Si (for Li, 300 to 400 K) by measurement -> activation energy of diffusion 63.6 kJ/mol
Ni (for Al, 1400 to 1600 K) by measurement -> activation energy of diffusion 268 kJ/mol
Fe0.91O (wüstite, from cation jump frequency, for Fe) by measurement -> activation energy of diffusion 135 kJ/mol
Si (for B) by measurement -> activation energy of diffusion 347 kJ/mol